Ti (α) by measurement -> bulk modulus 117 GPa
Ni (adiabatic) by measurement -> bulk modulus 190 GPa